Reported measurements

Experiment gives Cs2Cu(SO4)2(H2O)6 (at 589 nm, least principal value, 298 K) a refractive index of 1.5048.